Measured properties

formula, source, effective paramagnetic moment [μB]
"(NH4)2VOCl4(H2O)2 (for V, 298 K)", measured, 1.7
"LaMn6Al6 (R-3m, Th2Zn17 type, for Mn)", measured, 2.6
KMnF4 (for Mn), measured, 4.8
"SrCo2P2 (I4/mmm, ThCr2Si2 type, Curie-Weiss fit above about 200 K, for Co)", measured, 1.7
"CeOs2Al10 (YbFe2Al10 type, Curie-Weiss fit above 300 K, field 1 T, for Ce, along b)", measured, 3.7
(NH4)3MoCl6(NH4Cl)(H2O) (for Mo), measured, 3.7
"KCuCl3 (for Cu, 300 K)", measured, 1.8
MoCl4 (for Mo), measured, 2.5
"NpN (Fm-3m, NaCl type, for Np)", measured, 2.4
"CoTiO3 (R-3, ilmenite, for Co)", measured, 4.9
"Lu (hcp, no local 4f moment, for Lu)", measured, 0.2
"CeB6 (for Ce, 620 to 1030 K)", measured, 2.9
DyPt2Si2 (for Dy), measured, 11
"NpOs2 (Fd-3m, for Np)", measured, 2.3
"K3Mn(CN)6 (low-spin d4, at about 300 K, for Mn, 300 K)", measured, 3.5
"Fe0.248Pt0.752 (total moment per Fe atom, includes Pt contribution, for Fe)", measured, 5.3
"KMoF6 (for Mo, 298 K)", measured, 1.3
"ErMn2 (P63/mmc, hexagonal Laves C14, for Er)", measured, 9.6
DyAl (for Dy), measured, 11
"TbCuSi (P6/mmm, AlB2 type, for Tb)", measured, 9.6
"ReOF4 (for Re, 130 K)", measured, 1.2
Dy3Ni7B2 (for Dy), measured, 11
"FeClMoO4 (powder, tetragonal layered, room-temperature value, reduced by strong intralayer exchange, for Fe, 298 K)", measured, 4.9
"EuRu4P12 (Im-3, filled skutterudite, for Eu)", measured, 7.8
EuO (for Eu), measured, 7.8
NdVO3 (Pnma), measured, 3.3
Er2PdSi3 (for Er), measured, 9.5
"ErCo1.85V0.15H3.8 (Fd-3m, MgCu2 type, for Er)", measured, 9.6
"KNiCl3 (room temperature measurement only, for Ni, 298 K)", measured, 3.1
YbPt (for Yb), measured, 4